Measured properties

LuMnO3 (hexagonal YMnO3 type, for Mn) | lab-measured | ordered moment 3.7 μB
PrBa2Cu3O7 (for Pr) | lab-measured | ordered moment 0.79 μB
Fe2GeS4 (Fe I site, for Fe, 4.2 K) | lab-measured | ordered moment 4 μB
MnO (rock-salt, for Mn) | lab-measured | ordered moment 4.7 μB
Pr3Co11B4 (P6/mmm, 2c site, for Co, 2 K) | lab-measured | ordered moment 1.7 μB
FePd (P4/mmm, CuAu (L1_0) type, ordered, extrapolated to 0 K, for Fe, 0 K) | lab-measured | ordered moment 2.9 μB
BiFeO3 (R3c, for Fe) | lab-measured | ordered moment 3.8 μB
Mn3Ge (D0_22, composition Mn3.4Ge, site II, alternative solution, for Mn, 298 K) | lab-measured | ordered moment 1.7 μB